Values from experiment

composition, source, exciton binding energy [meV]
AlAs, experimental, 17
"CsPbI3 (film, solution-processed polycrystalline film)", experimental, 15
"GaP (indirect exciton, below 4.2 K)", experimental, 20.5
"AlN (P63mc, wurtzite)", experimental, 53
"WSe2 (monolayer, 1s ground state exciton)", experimental, 168.6
CuGaSe2, experimental, 9.5
"ZnO (P63mc, wurtzite, direct, A exciton)", experimental, 63.1
"WS2 (A exciton, approximate, 80 K)", experimental, 50